Values from experiment

Measurements on Zr yield a heat capacity of 26.4 J/(mol K).
By experiment, one obtains for Rh2O (298 K) a heat capacity of 73.28 J/(mol K).
By experiment, one obtains for Sb (293 K) a heat capacity of 25.36 J/(mol K).
By experiment, one obtains for Al2O3 (alpha, 298.15 K) a heat capacity of 79.04 J/(mol K).
By experiment, one obtains for Ti (P63/mmc, α, 293 K) a heat capacity of 24.8 J/(mol K).
By experiment, one obtains for Te (mean over the range, 273 to 373 K) a heat capacity of 25.5 J/(mol K).
Measurements on Na2SO4 (mean over the temperature range, 301 to 330 K) yield a heat capacity of 136.3 J/(mol K).
By experiment, one obtains for C (graphite, mean over 0-100 C, 273 to 373 K) a heat capacity of 8.53 J/(mol K).
Measurements on FeCl2 (298 K) yield a heat capacity of 76.4 J/(mol K).
Measurements on Ag (from polynomial fit to data, 298 K) yield a heat capacity of 25.237 J/(mol K).
Measurements on Al2O3 (293 K) yield a heat capacity of 78.05 J/(mol K).
By experiment, one obtains for Sb2S3 (mean over 0-100 C, 273 to 373 K) a heat capacity of 120 J/(mol K).
Measurements on Mg (293 K) yield a heat capacity of 24.62 J/(mol K).
By experiment, one obtains for KH2PO4 (at 273 or 293 K) a heat capacity of 120 J/(mol K).
By experiment, one obtains for Ir (300 K) a heat capacity of 24.97 J/(mol K).
By experiment, one obtains for Pu (300 K) a heat capacity of 32.2 J/(mol K).
By experiment, one obtains for Cu(NO3)2(H2O)6 (P-1, 298.15 K) a heat capacity of 415 J/(mol K).
By experiment, one obtains for SiC (P63mc, 4H) a heat capacity of 28 J/(mol K).
Measurements on Re (P63/mmc, hcp, 300 K) yield a heat capacity of 24.9 J/(mol K).
Measurements on Cr (mean over 0-100 C, 273 to 373 K) yield a heat capacity of 23.9 J/(mol K).
Measurements on Mo (bcc, 298 K) yield a heat capacity of 24.4 J/(mol K).
Measurements on CaAl2Si2O8 (hexagonal anorthite, sample with 1.76 wt% Fe2O3, 296.06 K) yield a heat capacity of 207.5 J/(mol K).
Measurements on BeO (ceramic) yield a heat capacity of 26.18 J/(mol K).
By experiment, one obtains for Ag (mean over 0 to 100 C, 273 to 373 K) a heat capacity of 24.8 J/(mol K).